Values from experiment

Researchers measured CaFeSiO4 (Pnma, at 589 nm, kirschsteinite, olivine type, synthetic, middle principal value) and found that its refractive index is 1.734.